Experimental results

| composition | bond length [Å], lab-measured |
|---|---|
| SnP (I4mm, powder, GeP type, tetragonal, high-pressure phase quenched to ambient, for Sn-P) | 2.55 |